Values from experiment

- GaAs ((110) face): ionisation energy (lab-measured) 5.5 eV
- ZnS ((110) face): ionisation energy (lab-measured) 7.5 eV
- CsAu: ionisation energy (lab-measured) 4 eV
- CsCl: ionisation energy (lab-measured) 7.7 eV
- InAs (photoemission threshold): ionisation energy (lab-measured) 5.3 eV
- LiF (approximate value, top of F 2p valence band): ionisation energy (lab-measured) 12 eV
- GaP (photothreshold): ionisation energy (lab-measured) 5.8 eV
- SnO2 (film, RF sputtered at 100 C, Ar:O2 flow 4:6): ionisation energy (lab-measured) 8 eV